Laboratory data

As measured, Cs2SnI6 (Fm-3m, film, 3d5/2, for Cs) is found to have a core-level binding energy of 725.1 eV.